Experimental results

composition & method & density [g/cm³] \\
\hline
AgNO3 (specific gravity relative to water) & experiment & 4.355 \\
ThO2 (face-centred cubic) & experiment & 10 \\
Ni3C & experiment & 7.88 \\
SrMg0.5Os0.5O3 (perovskite, from unit-cell volume) & experiment & 6.592 \\
NaMgF3 (orthorhombic perovskite, 298 K) & experiment & 3.058 \\
Nb (Im-3m, bcc, 293 K) & experiment & 8.581 \\
I2 (orthorhombic, 333 K) & experiment & 4.89 \\
InAs (zinc-blende, X-ray density from lattice constant) & experiment & 5.668 \\
Li2Si2O5 (Cc) & experiment & 2.454 \\
V2AlC (polycrystal) & experiment & 4.81 \\
BaFe12O19 (P63/mmc, magnetoplumbite (M-type), theoretical density from cell dimensions, 298 K) & experiment & 5.28 \\
KAlSi3O8 (monoclinic K-feldspar) & experiment & 2.6 \\
Li2Sr((Li0.68Fe0.32)N)2 (I41/amd, X-ray density, 293 K) & experiment & 2.907 \\